The bandgap is 0 eV for Nb₅Ge₃ and 3.4 eV for NaNbO₃.